[experimental] Bi2S3: heat of fusion = 78 kJ/mol
[experimental] CaCO3 (calcite): heat of fusion = 36 kJ/mol
[experimental] Hg (solid): heat of fusion = 2.3 kJ/mol
[experimental] LiCl (Fm-3m, NaCl type): heat of fusion = 20 kJ/mol
[experimental] ZnF2: heat of fusion = 42 kJ/mol
[experimental] UO2: heat of fusion = 74 kJ/mol
[experimental] ThO2: heat of fusion = 90 kJ/mol
[experimental] SeF6: heat of fusion = 7.4 kJ/mol